Laboratory data

formula, source, linear thermal expansion coefficient [10⁻⁶/K]
"W (well annealed, 2300 K)", lab-measured, 7.3
"Ta (Im-3m, bcc, 298 to 773 K)", lab-measured, 6.5
HfB2 (293 to 1273 K), lab-measured, 5.3
"SiC (polycrystal, β, 298 to 1273 K)", lab-measured, 5.1
"Ir0.750Os0.127Pt0.123 (polycrystal, composition converted from wt%, 1283 K)", lab-measured, 7.7
"BaBiBO4 (polycrystal, crystallized glass sample)", lab-measured, 11
Pt, lab-measured, 8.6
"UO2 (ceramic, not stated whether mean up to T, 773 K)", lab-measured, 9.3
"WSi2 (I4/mmm, tetragonal, MoSi2 type, 273 to 1673 K)", lab-measured, 8.8
"ZrO2 (monoclinic, along c, 537 K)", lab-measured, 14
"Ca (β, 740 to 876 K)", lab-measured, 34
"Au4V (ordered, annealed, 70 K)", lab-measured, 8